Laboratory data

[experimental] NiSeTe (P-3m1, CdI2 type): unit cell = a = 3.7 Å, c = 5.15 Å
[experimental] K2Tc2(SO4)4(H2O)2: unit cell = a = 7.52 Å, b = 7.67 Å, c = 7.68 Å
[experimental] UCo2Ge2 (I4/mmm, LT, ThCr2Si2 type): unit cell = a = 4.01 Å, c = 9.88 Å
[experimental] CsTeF5 (orthorhombic): unit cell = a = 10.22 Å, b = 6.65 Å, c = 8.33 Å
[experimental] Li2Al2Si3O10 (P6222, high-quartz solid solution): unit cell = a = 5.24 Å, c = 5.47 Å
[experimental] CdNd6Si2S14 (hexagonal): unit cell = a = 10.1 Å
[experimental] Na2.74K0.26CeSi6O15(H2O)2: unit cell = a = 7.41 Å, b = 30.96 Å, c = 7.17 Å
[experimental] Cd3As2 (I41cd, α, tetragonal, 300 K): unit cell = c = 25.48 Å
[experimental] Sb3O6(OH) (cubic): unit cell = a = 10.28 Å
[experimental] NiCrO3 (corundum, 298 K): unit cell = a = 4.92 Å, c = 13.5 Å
[experimental] Ca3SiO5 (T1, triclinic P-1 cell, Z = 18): unit cell = a = 11.67 Å, b = 14.24 Å, c = 13.72 Å
[experimental] Fe4N (fcc Fe lattice with N at body centre): unit cell = a = 3.8 Å